Laboratory data

As measured, Pr3Ga5SiO14 (P321, langasite, Curie-Weiss fit 50-300 K) is found to have a Curie-Weiss temperature of -2.3 K.
UGaFe (P-62m, Fe2P type, modified Curie-Weiss fit with temperature-independent term) was studied experimentally, and its Curie-Weiss temperature equals 73.6 K.
HoOs2Si2 was studied experimentally, and its Curie-Weiss temperature equals 6.5 K.
EuCl2 was studied experimentally, and its Curie-Weiss temperature equals 0 K.
As measured, FeS is found to have a Curie-Weiss temperature of -857 K.
As measured, MnYb2S4 (Fd-3m, spinel, Curie-Weiss fit 77 to 300 K) is found to have a Curie-Weiss temperature of -30 K.
ZnV2O4 (spinel, approximate, Curie-Weiss fit) was studied experimentally, and its Curie-Weiss temperature equals -850 K.
As measured, Ti0.258Co0.242Al0.500 is found to have a Curie-Weiss temperature of -7 K.
CuCr0.6Ti1.4S4 (Fd-3m, spinel) was studied experimentally, and its Curie-Weiss temperature equals 45 K.
La1.85Sr0.15Cu0.98Ga0.02O4 (low-temperature Curie-Weiss fit with constant term, within 1 K) was studied experimentally, and its Curie-Weiss temperature equals 0 K.
Cr2S3 (R-3, rhombohedral, from paramagnetic range above 300 K) was studied experimentally, and its Curie-Weiss temperature equals -585 K.
NaMnCl3 (R-3, ilmenite type, Curie-Weiss fit above 60 K) was studied experimentally, and its Curie-Weiss temperature equals 0 K.
As measured, CeZn (Pm-3m, CsCl type) is found to have a Curie-Weiss temperature of 11 K.
Mn3O4 was studied experimentally, and its Curie-Weiss temperature equals -530 K.
Cr(NH3)5I2 was studied experimentally, and its Curie-Weiss temperature equals 0 K.
As measured, CeHg2 (P6/mmm, AlB2 type) is found to have a Curie-Weiss temperature of -33 K.